Values from experiment

formula	unit cell (lab-measured)
TiTe2 (P-3m1, CdI2 type)	a = 3.76 Å
Ag2CdGeS4 (orthorhombic)	a = 8.02 Å